Experimental results

## Y2Fe14B (line at 36.7 MHz, one of two Y sites (4g, 4f), for Y)
Lab-measured results
hyperfine field: 17.6 T

## Fe5Au95 (for Fe, 4.2 K)
Lab-measured results
hyperfine field: 26 T

## NpAl3 (for Np, 4.2 K)
Lab-measured results
hyperfine field: 263 T

## Y3Fe5O12 (Ia-3d, powder, garnet, octahedral 16(a) site, for Fe, 298 K)
Lab-measured results
hyperfine field: 49.5 T

## FeRh (polycrystal, bcc, antiferromagnetic phase, ribbon, for Fe, 298 K)
Lab-measured results
hyperfine field: 25.5 T

## Tb3Fe5O12 (garnet, octahedral a site, for Fe, 295 K)
Lab-measured results
hyperfine field: 49.4 T

## Pr2Fe17 (R-3m, Th2Zn17 type, 18f site, first of two inequivalent sextets, for Fe, 85 K)
Lab-measured results
hyperfine field: 29.8 T

## FeRh (bcc-FeRh, bulk site of antiferromagnetic ribbon, initial state, for Fe)
Lab-measured results
hyperfine field: 25.3 T

## NpAs (for Np, 4.2 K)
Lab-measured results
hyperfine field: 470 T

## Fe2O3 (maghemite, first of two components, for Fe, 77 K)
Lab-measured results
hyperfine field: 52.8 T

## Tm3Fe5O12 (garnet, tetrahedral d site, crystalline, for Fe)
Lab-measured results
hyperfine field: 48 T

## FeS (P-62c, troilite, natural, in Barwell L6 chondrite, for Fe)
Lab-measured results
hyperfine field: 31 T

## Fe3Pd97 (disordered alloy, low-temperature saturation value, composition approximate, for Fe)
Lab-measured results
hyperfine field: 31.4 T

## Y2Fe17 (R-3m, Th2Zn17 type, 18h site, for Fe, 77 K)
Lab-measured results
hyperfine field: 26.2 T

## Co2MnSn (polycrystal, main peak of field distribution, approximate, arc-melted bulk with some Sn site disorder, for Sn)
Lab-measured results
hyperfine field: 10 T

## BaFeO2.95 (6H, site I, lower-valence Fe, for Fe, 4 K)
Lab-measured results
hyperfine field: 50.1 T